Experimental results

As measured, TiO2 (P42/mnm, rutile, recommended value, 99.997% pure, along c, 400 K) is found to have a thermal conductivity of 0.085 W/(cm K).
InAs (F-43m, zincblende, 400 K) was studied experimentally, and its thermal conductivity equals 0.2 W/(cm K).
As measured, InP (semi-insulating) is found to have a thermal conductivity of 0.68 W/(cm K).
Al0.3Ga0.7As (298 K) was studied experimentally, and its thermal conductivity equals 0.12 W/(cm K).
As measured, Ag (purity at least 99.9%, 20 K) is found to have a thermal conductivity of 51 W/(cm K).
As measured, ZnSnAs2 (disordered zincblende, disordered phase, 298 K) is found to have a thermal conductivity of 0.07 W/(cm K).
As measured, HgTe is found to have a thermal conductivity of 0.027 W/(cm K).
As measured, SiO2 (amorphous, fused silica, recommended values, high-purity clear fused, 100 K) is found to have a thermal conductivity of 0.0069 W/(cm K).
Al (Fm-3m, fcc) was studied experimentally, and its thermal conductivity equals 2.28 W/(cm K).
As measured, SiC (high-purity, 298 K) is found to have a thermal conductivity of 4.9 W/(cm K).
As measured, WC (specimen found cracked after test, 1659.3 K) is found to have a thermal conductivity of 0.473 W/(cm K).
BeO (alpha, 100 K) was studied experimentally, and its thermal conductivity equals 4.25 W/(cm K).
Cu (approximate value, 90 K) was studied experimentally, and its thermal conductivity equals 5 W/(cm K).
As measured, Ni (technically pure, 298 K) is found to have a thermal conductivity of 0.92 W/(cm K).
GaSb (F-43m, zincblende, pure, 100 K) was studied experimentally, and its thermal conductivity equals 1.3 W/(cm K).
Ni (fcc) was studied experimentally, and its thermal conductivity equals 0.827 W/(cm K).